Some typical values of the band gap are 4.4 eV for CaS and 2.2 eV for K2CdSnS4.